Band gap
- TlGaSn2Se6: 1.86 eV
- TlSbSe2: 0.82 eV